Reported measurements

compound, source, superconducting temperature [K]
Ir1.15Nb0.85 (oP12 (IrTa type)), experimental, 4.6
"SnMo6S8 (R-3, Chevrel phase, rhombohedral, approximate value)", experimental, 12
YBa2Cu3O7 (oxygen content 7-delta), experimental, 84
"HgBa2CaCu2O6 (P4/mmm, maximum Tc, oxygen content 6+δ)", experimental, 127
"HgBa2Ca4Cu5O12 (P4/mmm, Hg-1245, tetragonal)", experimental, 110
Bi2Sr2CaCu2O8 (oxygen content 8+y), experimental, 85
Nb0.35Ti0.15Zr0.50 (before anneal), experimental, 8.6
ZrTe3 (monoclinic), experimental, 2
"Bi2Sr2CaCu2O8 (2212, oxygen content unspecified (Oy))", experimental, 85
"YBa2Cu3O7 (multi-layer perovskite, orthorhombic)", experimental, 92
"C8.8K (hexagonal, intercalated graphite)", experimental, 0.125
"Bi2Sr2Ca2Cu3O10 (film, 2223, ideal formula given; layer-by-layer sputtered, postannealed in O2)", experimental, 110